Measured properties

## Pb2CO3Cl2 (at 589 nm, phosgenite, in the basal plane)
Experimental results
refractive index: 2.1

## CsRh(SO4)2(H2O)12 (Pa-3, at 589 nm, cubic H4_13)
Experimental results
refractive index: 1.5

## Mg3Si2O5(OH)4 (at 589 nm, antigorite, greatest principal value)
Experimental results
refractive index: 1.6

## CsI (at 579 nm, 297 K)
Experimental results
refractive index: 1.8

## Cu2(OH)3Cl (at 589 nm, botallackite, greatest principal value)
Experimental results
refractive index: 1.8

## ZrSiO4 (I41/amd, at 589 nm, zircon, uniaxial crystal)
Experimental results
refractive index: 1.9

## Mg2GeO4 (Pnma, at 589 nm, orthorhombic, least principal value)
Experimental results
refractive index: 1.7

## SiO (film, at 1000 nm)
Experimental results
refractive index: 1.9

## Nd(NO3)3(H2O)4 (at 589 nm, greatest principal value)
Experimental results
refractive index: 1.6

## MgF2 (P42/mnm, at 404.66 nm, sellaite, along c, 292.65 K)
Experimental results
refractive index: 1.4

## Ba2NaNb5O15 (tungsten bronze, n0)
Experimental results
refractive index: 2.4

## (UO2)2H2(SO4)3(H2O)5 (at 589 nm, middle principal value)
Experimental results
refractive index: 1.6